In the laboratory, Co (film, bct (tetragonally distorted bcc), pseudomorphic strained film on Fe(001), up to 15 A thick) shows a unit cell of a = 2.87 Å, c = 2.792 Å.

In the laboratory, Ho3Ni7B2 (P63/mmc, 298 K) shows a unit cell of c = 14.285 Å.